By experiment, one obtains for ZnS (at 3000 nm, Raytheon standard grade) a refractive index of 2.257.
Measurements on CaF2 (transparent range) yield a refractive index of 1.43.
By experiment, one obtains for La(BrO3)3(H2O)9 (at 589 nm, least principal value) a refractive index of 1.544.
Measurements on Ca2Cu5Sb(AsO4)4(OH)6Cl(H2O)6 (C2/m, at 589 nm, richelsdorfite, middle principal value) yield a refractive index of 1.765.
By experiment, one obtains for Se (amorphous, at 630 nm, glassy) a refractive index of 2.87.
Measurements on MnWO4 (P2/c, at 589 nm, hübnerite, least principal value) yield a refractive index of 2.17.
Measurements on SiO2 (at 630 nm, uniaxial crystal, in the basal plane) yield a refractive index of 1.546.
By experiment, one obtains for NaBePO4 (at 589 nm, beryllonite, single listed index) a refractive index of 1.558.